Values from experiment

Er (conical, net moment along c, below 19.5 K) | experimental | magnetic order ferromagnetic
La0.67Ca0.33MnO3 (Pnma, orthorhombically distorted perovskite) | experimental | magnetic order ferromagnetic
Mn3GaC (antiperovskite, collinear, low-temperature phase) | experimental | magnetic order antiferromagnetic
CoCl2 (ferromagnetic layers coupled antiferromagnetically, metamagnetic) | experimental | magnetic order antiferromagnetic
CuCl2 | experimental | magnetic order antiferromagnetic
SmRu4P12 (filled skutterudite, 154Sm-enriched, q = (1,0,0), with octupolar order) | experimental | magnetic order antiferromagnetic
Ba2CuF6 (Ba2ZnF6 type) | experimental | magnetic order ferromagnetic
PuBi | experimental | magnetic order antiferromagnetic
Fe2PO5 (I41/amd, β, filled lipscombite structure, weak ferromagnetism also seen below TN) | experimental | magnetic order antiferromagnetic
TiFe2 (P63/mmc, hexagonal Laves, MgZn2 type, Fe on h sites; a sites not ordered) | experimental | magnetic order antiferromagnetic
(CrCl)LaNb2O7 | experimental | magnetic order antiferromagnetic
Mn2As0.20Sb0.80 (P4/nmm, Mn2Sb type, tetragonal, ferrimagnetic above exchange inversion temperature) | experimental | magnetic order antiferromagnetic
Fe0.40Mn0.55Al0.05 (Fm-3m, fcc disordered) | experimental | magnetic order antiferromagnetic
Pt3Mn (polycrystal, atomically ordered) | experimental | magnetic order ferromagnetic
MnAu2 (body-centered tetragonal, helical, metamagnetic, at low field) | experimental | magnetic order antiferromagnetic
YBa2Cu3O6 (tetragonal, 1.3 K) | experimental | magnetic order antiferromagnetic
ErFeO3 (Pnma, orthorhombic perovskite, Fe sublattice, canted with weak ferromagnetism) | experimental | magnetic order antiferromagnetic
Au3Mn (atomically ordered) | experimental | magnetic order antiferromagnetic
Sr2CrReO6 (double perovskite) | experimental | magnetic order ferrimagnetic
DyFeO3 (below reorientation transition near 40 K; weak ferromagnet above) | experimental | magnetic order antiferromagnetic
MnWO4 (P2/c, huebnerite, collinear AF1 ground state) | experimental | magnetic order antiferromagnetic
DyBi (Fm-3m) | experimental | magnetic order antiferromagnetic
BaFe2As2 (122 type) | experimental | magnetic order antiferromagnetic
MnO2 (Fd-3m, λ (spinel type)) | experimental | magnetic order antiferromagnetic